By experiment, one obtains for Pb5S2I6 (monoclinic) a monoclinic angle β of 98.04 °.

By experiment, one obtains for NaSi7O13(OH)3(H2O)3 (magadiite, natural, air dried, monoclinic indexing) a monoclinic angle β of 96.8 °.

Measurements on Th(SO4)2(H2O)8 (monoclinic) yield a monoclinic angle β of 92.65 °.

Measurements on Te(OH)6(Cs2NaP3O9) yield a monoclinic angle β of 107.6 °.

By experiment, one obtains for FeY4S7 (Y5S7 type) a monoclinic angle β of 105.78 °.

By experiment, one obtains for CuSeO3(H2O)2 (clinochalcomenite) a monoclinic angle β of 97.27 °.

By experiment, one obtains for Li2ZnSiO4 (monoclinic P21/n) a monoclinic angle β of 90.51 °.

Measurements on Ca8Al4(OH)24(CO3)Cl2(H2O)9.6 (hydrocalumite) yield a monoclinic angle β of 104.22 °.

By experiment, one obtains for Mo5TeO16 (monoclinic) a monoclinic angle β of 90.85 °.

By experiment, one obtains for (NH4)2WO2S2 (monoclinic) a monoclinic angle β of 117.05 °.

Measurements on Na8B12O20(OH)4 yield a monoclinic angle β of 96.02 °.

Measurements on K2CaU6O20(H2O)9 (rameauite) yield a monoclinic angle β of 121.02 °.

By experiment, one obtains for Rb2NaAl3F12 a monoclinic angle β of 125.04 °.

By experiment, one obtains for PbZnP2O7 (form I, alpha-Ca2P2O7 type) a monoclinic angle β of 90.02 °.

Measurements on AgP2 (monoclinic) yield a monoclinic angle β of 113.5 °.

Measurements on B5H11 yield a monoclinic angle β of 91.3 °.